{"formula": "Ni66Co34", "source": "experimental", "magnetic order": "ferromagnetic"}
{"formula": "Ba2NiWO6 (B-site ordered perovskite)", "source": "experimental", "magnetic order": "antiferromagnetic"}
{"formula": "Mn3GaC (Pm-3m, cubic antiperovskite, low-temperature phase, wave vector (1/2,1/2,1/2); ferromagnetic at higher temperature)", "source": "experimental", "magnetic order": "antiferromagnetic"}
{"formula": "MnS (fcc magnetic-ion lattice)", "source": "experimental", "magnetic order": "antiferromagnetic"}
{"formula": "NiCl2(NH3)6", "source": "experimental", "magnetic order": "antiferromagnetic"}
{"formula": "La4Ba2Cu2O10 (422-phase, tetragonal)", "source": "experimental", "magnetic order": "ferromagnetic"}
{"formula": "Nd2Fe14BH4 (P42/mnm)", "source": "experimental", "magnetic order": "ferromagnetic"}
{"formula": "BiFeO3 (R3c, R3c rhombohedral perovskite, G-type with long-period incommensurate cycloid)", "source": "experimental", "magnetic order": "antiferromagnetic"}
{"formula": "Ce2NiGa12 (P4/nbm)", "source": "experimental", "magnetic order": "antiferromagnetic"}
{"formula": "CrOCl", "source": "experimental", "magnetic order": "antiferromagnetic"}
{"formula": "La0.67Ca0.33MnO3", "source": "experimental", "magnetic order": "ferromagnetic"}
{"formula": "Ca2Fe1.5Mn0.5O5 (Gy-type to Gx-type)", "source": "experimental", "magnetic order": "antiferromagnetic"}